Consider CsPbPSe₄, which has a bandgap of about 2.08 eV. The bandgap of Pb₂Nb₂Se₄O₁₅ is around 3.15 eV.